Values from experiment

composition & method & band gap [eV] \\
\hline
NaI (Tl-activated phosphor host) & experiment & 5.9 \\
ZnO (P63mc, wurtzite, direct, 300 K) & experiment & 3.2 \\
CuInSe2 (film, absorber layer in solar cell, 298 K) & experiment & 1.02 \\
Tl3PS4 (from P K emission and absorption edges, error 0.3 eV, X-ray emission and absorption) & experiment & 2.2 \\
Bi12O15Cl6 (n-type, approximate) & experiment & 2.54 \\
Cu2ZnGeSe4 (direct) & experiment & 1.6 \\
ZnSe (P63mc, wurtzite) & experiment & 2.83 \\
ZnSe (298 K) & experiment & 2.72 \\
GaN (P63mc, wurtzite) & experiment & 3.44 \\
In2Te3 (ZnS type, 298 K) & experiment & 1.02 \\
Ga0.35In0.65P & experiment & 1.67 \\
TmSe0.45Te0.55 (4f-5d gap) & experiment & 0.12 \\
CuInS2 (I-42d, chalcopyrite, 298 K) & experiment & 1.54 \\
CuIn0.185Ga0.815Se2 (film, solar cell absorber, spectral response cutoff) & experiment & 1.57 \\
CuSbSe2 (approximate value) & experiment & 1.09 \\
AgInS2 (I-42d, chalcopyrite, direct, 300 K) & experiment & 1.88 \\
GaSb (0 K) & experiment & 0.81 \\
C (Fd-3m, diamond, approximate) & experiment & 5.6 \\
PbFe2Te4 & experiment & 0.55 \\
AlN (P63mc, wurtzite, 300 K) & experiment & 6.14 \\
CoAs3 (Im-3, skutterudite, approximate) & experiment & 0.25 \\
CdF2 (approximate value) & experiment & 8.0 \\
CdS & experiment & 2.38 \\
Hg3S2I2 (indirect) & experiment & 2.25 \\